Values from experiment

composition, source, Curie temperature [°C]
"Fe0.717Al0.283 (16 wt% Al, typical value)", lab-measured, 350